Experimental results

compound	saturation magnetostriction (measured) [10⁻⁶]
Lu3Fe5O12 (Ia-3d, garnet, along [100], 298 K)	-1.4
Ni71.3Co0.4Cu28.1 (polycrystal, 90 K)	-14
Ni86Fe14 (approximate value, 298 K)	-12
Fe0.512Ni0.488 (polycrystal, 87 K)	27
Fe3O4 (spinel, along [111], 293 K)	78
NiFe2O4 (spinel, along [111])	-14
Sm3Fe5O12 (Ia-3d, garnet, along [111], 78 K)	-183
Fe78Si10B12 (amorphous, 298 K)	33
Ni93.5Co0.9W5.05 (polycrystal, 290 K)	-2.5
Y3Fe4.8Ga0.2O12 (garnet, along [111], 77 K)	-4.3
Fe56Co7Ni7Zr2Nb8B20 (amorphous)	10
Ni (contraction parallel to field, at saturation, 300 K)	-36
MgFe2O4 (polycrystal, cubic)	-6
Fe90.14Ga9.7C0.16 (value is (3/2)lambda100, not lambda100; water-quenched, along [100])	147
Ni (polycrystal)	-33
Ni0.802Fe0.168W0.031 (W-Permalloy, converted from wt.%, along [100])	3.1